What is the bandgap of NiAl? It has none, as it is a metal. CuAlS₂'s bandgap is 3.5 eV.